Experimental results

Task: give the experimental result for NH4H2PO4 (at 1060 nm, d36 (zxy)).
Answer: second-harmonic coefficient 0.56 pm/V

Q: What second-harmonic coefficient has been measured for ZnGeP2 (at 10600 nm, tetragonal, d36, relative to GaAs)?
A: 75.41 pm/V.

Task: give the experimental result for BaB2O4 (at 1064 nm, d31).
Answer: second-harmonic coefficient 0.04 pm/V

Task: give the experimental result for BaTiO3 (at 1064.2 nm, tetragonal, d31).
Answer: second-harmonic coefficient 17.85 pm/V

Task: give the experimental result for SiO2 (at 1060 nm, crystal class 32, d14).
Answer: second-harmonic coefficient 0.003 pm/V

Task: give the experimental result for K3Li2Nb5O15 (at 1064 nm, tetragonal, class 4mm, d15).
Answer: second-harmonic coefficient 5.45 pm/V

Task: give the experimental result for BiB3O6 (at 1079.5 nm, d34, magnitude; sign opposite to d22).
Answer: second-harmonic coefficient 0.9 pm/V

Q: What second-harmonic coefficient has been measured for RbTiOPO4 (mm2, d31, fundamental 1064 nm where available)?
A: 2 pm/V.

Task: give the experimental result for LiH2PO3 (at 1064 nm, d31, relative to quartz d11).
Answer: second-harmonic coefficient 0.03 pm/V

Q: What second-harmonic coefficient has been measured for GaP (F-43m, at 4700 nm, zincblende, d14)?
A: 35 pm/V.

Q: What second-harmonic coefficient has been measured for LiNbO3 (at 1064 nm, d31, Li/Nb = 0.946 (congruent melt), relative to quartz d11)?
A: -4.76 pm/V.

Q: What second-harmonic coefficient has been measured for BeSO4(H2O)4 (at 532.1 nm, d36, measured relative to DKDP)?
A: 0.23 pm/V.

Q: What second-harmonic coefficient has been measured for GaP (F-43m, at 1318 nm, zincblende, d36)?
A: 59.5 pm/V.

Q: What second-harmonic coefficient has been measured for KB5O8(H2O)4 (orthorhombic, d33, at 0.5 um)?
A: 0.05 pm/V.

Q: What second-harmonic coefficient has been measured for LiNbO3 (at 1064 nm, trigonal, d22, congruent)?
A: 2.1 pm/V.

Q: What second-harmonic coefficient has been measured for LiTaO3 (at 1064 nm, d33, absolute value)?
A: 13.8 pm/V.